Measured properties

By experiment, one obtains for Si (total As, exceeds electrically active concentration; read from graph, for As, 1073 K) a solid solubility of 4.1e+20 per cm³.

Measurements on Si (maximum, for Co) yield a solid solubility of 1e+16 per cm³.